Values from experiment

In the laboratory, PbO2 shows a resistivity of 92 μΩ cm.
According to lab measurements, Au (99.9% Au, 298 K) has a resistivity of 2.4 μΩ cm.
According to lab measurements, Fe0.856Ni0.144 (293 K) has a resistivity of 29.2 μΩ cm.
In the laboratory, Y (293 K) shows a resistivity of 58.5 μΩ cm.
According to lab measurements, Yb (300 K) has a resistivity of 33 μΩ cm.
In the laboratory, NiTi (Pm-3m, B2 austenite) shows a resistivity of 100 μΩ cm.
According to lab measurements, Bi2Rh2O7 (Fd-3m, pyrochlore, nominal, oxygen content 7-x, 300 K) has a resistivity of 3000 μΩ cm.
In the laboratory, Pt0.908Ru0.092 (formula converted from nominal weight percent) shows a resistivity of 31.5 μΩ cm.
In the laboratory, HfC (Fm-3m, fcc B1, 293 K) shows a resistivity of 50 μΩ cm.
According to lab measurements, Fe78Si9B13 (amorphous) has a resistivity of 132 μΩ cm.
According to lab measurements, Ga (along c, 77.55 K) has a resistivity of 10.1 μΩ cm.
According to lab measurements, Cu0.8Ni0.2 (as received, 77 K) has a resistivity of 24 μΩ cm.
In the laboratory, Rh (298 K) shows a resistivity of 4.76 μΩ cm.
According to lab measurements, Yb (fcc) has a resistivity of 29 μΩ cm.
According to lab measurements, Mn (polycrystal, 100 K) has a resistivity of 132 μΩ cm.
In the laboratory, Pb (given as conductivity, 291 K) shows a resistivity of 20.7 μΩ cm.
In the laboratory, Al (293 K) shows a resistivity of 2.68 μΩ cm.
In the laboratory, Ti (α hcp) shows a resistivity of 42 μΩ cm.
In the laboratory, Ni0.82Fe0.18 (film, thin film, magnetisation perpendicular to current) shows a resistivity of 40 μΩ cm.
According to lab measurements, K (273 K) has a resistivity of 6.38 μΩ cm.
In the laboratory, Ca (300 K) shows a resistivity of 3.33 μΩ cm.
In the laboratory, Sc shows a resistivity of 50.5 μΩ cm.
In the laboratory, Al0.951Zn0.049 (polycrystal, quenched solid solution, 77 K) shows a resistivity of 1.365 μΩ cm.
According to lab measurements, Ag (ideal part, residual resistivity excluded, 273 K) has a resistivity of 1.5 μΩ cm.
In the laboratory, Hg (solid, in the basal plane, 227.65 K) shows a resistivity of 23.5 μΩ cm.
According to lab measurements, Pd83Si17 (amorphous, 298 K) has a resistivity of 60 μΩ cm.
In the laboratory, Fe (273 K) shows a resistivity of 9.07 μΩ cm.
According to lab measurements, Ag0.899Pd0.101 (composition converted from weight percent) has a resistivity of 5.3 μΩ cm.
In the laboratory, Tm (298 K) shows a resistivity of 67.6 μΩ cm.
According to lab measurements, In (face-centred tetragonal) has a resistivity of 8.8 μΩ cm.
In the laboratory, Eu (residual resistivity subtracted, 80 K) shows a resistivity of 61 μΩ cm.
According to lab measurements, Po (293 K) has a resistivity of 46 μΩ cm.